Reported measurements

As measured, SbSI (ferroelectric, indirect, light polarised parallel to c, indirect absorption edge analysis, along c, 93 K) is found to have a band gap of 2.02 eV. Rb2Ge4Se10 (monoclinic) was studied experimentally, and its band gap equals 2.48 eV. As measured, CdTe (Cl-doped, air-cleaved surface, from SPV peak, surface photovoltage spectroscopy, 298 K) is found to have a band gap of 1.5 eV. GaSb (extrapolated to 0 K from intrinsic conduction, resistivity and Hall coefficient, 0 K) was studied experimentally, and its band gap equals 0.8 eV. C (Fd-3m, diamond cubic, 0 K) was studied experimentally, and its band gap equals 5.4 eV. As measured, SrTiO3 (Pm-3m, cubic perovskite, approximate) is found to have a band gap of 3.2 eV. EuCdGeS4 (orthorhombic) was studied experimentally, and its band gap equals 2.5 eV. AlAs (indirect) was studied experimentally, and its band gap equals 2.23 eV.